Reported measurements

| composition | isomer shift [mm/s], experimental |
|---|---|
| SnClF (against alpha-Sn, for Sn, 80 K) | 1.68 |
| Mg2Fe(CN)6 (relative to metallic iron, for Fe, 300 K) | -0.097 |
| Ni0.8Fe0.2H0.152 (fcc, relative to 57Co in Rh source at 4.2 K, for Fe, 4.2 K) | -0.08 |
| Fe2B (polycrystal, bct, against alpha-Fe, nanocrystalline phase in crystallized Fe78Si9B13, for Fe) | 0.14 |
| GdAl2 (155Gd, against GdF3, for Gd) | -0.234 |
| Fe9O3(Si6O17)(OH)5 (P21/c, deerite, vs alpha-Fe; Fe2+ doublet with splitting 2.47; natural sample, minor Mg, Al, for Fe, 335 K) | 1.09 |
| SnO (tetragonal, relative to α-Sn, for Sn) | 0.7 |
| Fe4(OH)8Cl (green rust one, GR1(Cl), relative to alpha-Fe; Fe(II) site D2; interlayer water omitted from formula, for Fe, 78 K) | 1.27 |